- CaCO3 (aragonite): elastic constant C55 (experimental) 26 GPa
- SiO2 (quartz, rotated AT-cut plate axes, not standard crystal axes): elastic constant C55 (experimental) 69 GPa
- La2CuO4 (orthorhombic, axis 3 normal to Cu-O planes; in-plane axes 1 and 2 not distinguished, 297 K): elastic constant C55 (experimental) 66 GPa
- CoSO4(H2O)7 (monoclinic, monoclinic, unique axis along z): elastic constant C55 (experimental) 10 GPa